Os2Si3 has a 2.3 eV band gap. For LaRu3Si2, the band gap is zero. The band gap of Ag2PbSiS4 is approximately 1.87 eV. CeIr2Si2 has no band gap: it is a metal.